Experimental results

Ho (P63/mmc, hcp, helical to conical ferromagnetic spiral) by measurement -> Curie temperature 20 K
Mn3O4 (normal spinel) by measurement -> Curie temperature 43 K
Rb2CuBr4(H2O)2 (tetragonal) by measurement -> Curie temperature 1.87 K
Y3Fe4.6In0.4O12 by measurement -> Curie temperature 444 K
Ca2FeReO6 (perovskite) by measurement -> Curie temperature 522 K
PrMg2 by measurement -> Curie temperature 9.6 K
PrMnO3 (perovskite, off-stoichiometric, about 23% of Mn as Mn4+) by measurement -> Curie temperature 80 K
MnAs (P63/mmc, NiAs type, on cooling) by measurement -> Curie temperature 306 K
Sm2Fe17N2.5 by measurement -> Curie temperature 743 K
FeF2 (amorphous, film, approximate; onset of amorphous ferromagnetism or spin freezing) by measurement -> Curie temperature 21 K
Nd2Fe17N3 (R-3m, Th2Zn17 type, nitrogen content slightly below 3) by measurement -> Curie temperature 725 K
Ca2CrReO6 (perovskite) by measurement -> Curie temperature 360 K
Gd (polycrystal) by measurement -> Curie temperature 289 K
Eu6C60 (bcc) by measurement -> Curie temperature 12 K
MnFe2O4 (Fd-3m, spinel, about 80% normal spinel) by measurement -> Curie temperature 573 K
Gd(Co0.40Fe0.60)2 (Laves phase) by measurement -> Curie temperature 745 K